By experiment, one obtains for PuS (Fm-3m, NaCl type, 298 K) a heat capacity of 61.21 J/(mol K).